By experiment, one obtains for Si3N4 (P63/m, powder, β, X-ray density) a density of 3.193 g/cm³.

Measurements on Sr (Im-3m, bcc, 887 K) yield a density of 2.52 g/cm³.

Measurements on Al2(SiO4)O (β) yield a density of 3.25 g/cm³.

By experiment, one obtains for NaAlSi2O6 (polycrystal, jadeite, natural gem aggregate) a density of 3.34 g/cm³.

By experiment, one obtains for TiH1.62 (powder) a density of 3.912 g/cm³.

By experiment, one obtains for GePb3O2(OH)2(SO4)2 (itoite, calculated from cell) a density of 6.67 g/cm³.

By experiment, one obtains for Al6(SeO3)3(SiO3(OH))(OH)9(H2O)10 (petermegawite, calculated from X-ray cell) a density of 2.32 g/cm³.

Measurements on Cu3(IO3)6(H2O)2 (P-1, bellingerite, calculated from X-ray cell) yield a density of 4.932 g/cm³.

By experiment, one obtains for Nd2Pb4Se7 (cubic, experimental, not X-ray density) a density of 7.92 g/cm³.

By experiment, one obtains for Lu2SiO5 (Ce-doped scintillator) a density of 7.4 g/cm³.

Measurements on Al3(PO4)2(OH)3(H2O)5 (Pnma, wavellite) yield a density of 2.36 g/cm³.

By experiment, one obtains for Cu (rolled, 293 K) a density of 8.9 g/cm³.

By experiment, one obtains for CuAsS (Pna21, lautite, measured) a density of 4.9 g/cm³.

Measurements on Na2HAsO4(H2O)7 (monoclinic) yield a density of 1.871 g/cm³.

By experiment, one obtains for K2Mn3S4 (orthorhombic) a density of 2.83 g/cm³.

Measurements on Nd4InSbSe9 (tetragonal, calculated from X-ray cell) yield a density of 6.351 g/cm³.